Experimental results

- Be3Al2Si6O18 (beryl, specific gravity, natural heliodor variety with trace Fe): density (experimental) 2.7 g/cm³
- K3Na(SO4)2 (P-3m1, glaserite): density (experimental) 2.7 g/cm³
- NaNdP4O12 (P21/c, monoclinic): density (experimental) 3.5 g/cm³
- Pb6Sb14S27 (hexagonal, calculated from X-ray cell): density (experimental) 5.2 g/cm³